Laboratory data

| compound | Debye temperature [K], measured |
|---|---|
| C (Fd-3m, diamond, calorimetric, 0 K) | 2220 |
| GaAs (listed as high-temperature value) | 345 |